Measurements on Ba4Si3Se9Br2 (hexagonal, calculated from X-ray cell) yield a density of 4.487 g/cm³.
By experiment, one obtains for Mg1.89Si0.97H0.33O4 (Fd-3m, hydrous ringwoodite (γ)) a density of 3.469 g/cm³.